Reported measurements

When ZnS (α, cubic, 293 K) is measured, the density is 4.09 g/cm³. When CoCr2O4 (Fd-3m, spinel) is measured, the density is 5.24 g/cm³.